Values from experiment

Bi2Te3 (3e+17 carriers per cm³, n-type, 273 K) | experimental | thermal conductivity 3 W/(m K)
Ti3SiC2 (lattice part, 300 K) | experimental | thermal conductivity 4 W/(m K)
Li2SO4(H2O) (approximate) | experimental | thermal conductivity 4 W/(m K)
HfC (1473 K) | experimental | thermal conductivity 25 W/(m K)
KI (298 K) | experimental | thermal conductivity 3.05 W/(m K)
Co (near room temperature) | experimental | thermal conductivity 99.2 W/(m K)
SiO2 (quartz, in the basal plane, 373 K) | experimental | thermal conductivity 5.58 W/(m K)
TiO2 (1200 K) | experimental | thermal conductivity 3.3 W/(m K)